Q: What density has been measured for Pd (cubic, 273.15 K)?
A: 12 g/cm³.

Q: What density has been measured for SiO2 (cristobalite, tetragonal)?
A: 2.3 g/cm³.

Task: give the experimental result for Bi (specific gravity).
Answer: density 9.8 g/cm³

Q: What density has been measured for Pb23Sb25S60Cl (dadsonite)?
A: 5.7 g/cm³.

Q: What density has been measured for Se3.7S4.3 (P2/c, γ-sulphur type)?
A: 3.3 g/cm³.

Task: give the experimental result for MnPtF6 (R-3, powder, LiSbF6 type).
Answer: density 5.6 g/cm³

Task: give the experimental result for NdCl3(H2O)6.
Answer: density 2.3 g/cm³

Task: give the experimental result for SrSO4 (celestite).
Answer: density 4 g/cm³

Q: What density has been measured for B14Si (theoretical (full) density)?
A: 2.5 g/cm³.

Q: What density has been measured for CsSc(SO4)2 (P321, trigonal, anhydrous alum type, 293 K)?
A: 3.1 g/cm³.

Q: What density has been measured for Pb5(PO4)3Cl (pyromorphite, specific gravity, rounded value)?
A: 7 g/cm³.

Q: What density has been measured for MgAl2O4 (spinel, mineral, from specific gravity)?
A: 3.6 g/cm³.

Task: give the experimental result for ZnF2(H2O)4 (Pca21).
Answer: density 2.3 g/cm³

Q: What density has been measured for AlAsO4(H2O)2 (mansfieldite)?
A: 3 g/cm³.

Task: give the experimental result for UN (cubic, 298 K).
Answer: density 14 g/cm³

Task: give the experimental result for Ti2AlC (P63/mmc, theoretical density from lattice parameters).
Answer: density 4.1 g/cm³

Task: give the experimental result for NaAlSi2O6(H2O) (analcime).
Answer: density 2.3 g/cm³

Q: What density has been measured for Ce (hexagonal)?
A: 6.7 g/cm³.

Q: What density has been measured for Mn3Al2Ge3O12 (Ia-3d, garnet, experimental density)?
A: 5 g/cm³.

Task: give the experimental result for BeSeO4(H2O)4.
Answer: density 2 g/cm³

Q: What density has been measured for Li2BaGeS4 (tetragonal, calculated from X-ray cell)?
A: 3.3 g/cm³.

Task: give the experimental result for PuNi (Cmcm, TlI type).
Answer: density 13 g/cm³

Q: What density has been measured for CoSiF6(H2O)6 (292 K)?
A: 2.1 g/cm³.

Task: give the experimental result for Lu2SiO5.
Answer: density 7.3 g/cm³

Q: What density has been measured for (Mg0.2Fe0.8)3Al2Si3O12 (Ia-3d, almandite-pyrope (garnet), 296 K)?
A: 4.2 g/cm³.

Q: What density has been measured for MnS?
A: 4 g/cm³.

Task: give the experimental result for PbO (litharge).
Answer: density 9.1 g/cm³

Task: give the experimental result for Ba2InSbSe5 (orthorhombic, calculated from X-ray cell, 153 K).
Answer: density 5.7 g/cm³

Task: give the experimental result for Se (P3121, trigonal).
Answer: density 4.8 g/cm³

Q: What density has been measured for Na4Mn14O27(H2O)9 (birnessite)?
A: 3 g/cm³.

Q: What density has been measured for SrCO3 (strontianite, 299 K)?
A: 3.8 g/cm³.

Q: What density has been measured for Li2CdGeSe4 (orthorhombic, calculated from X-ray cell)?
A: 4.4 g/cm³.